| Compound | Band gap (eV) |
|---|---|
| W₃Si | 0 |
| Y6Si2.5S14 | 2.4 |
| Ce₂SiS₅ | 2.34 |
| osmium disilicide (OsSi₂) | 1.4 |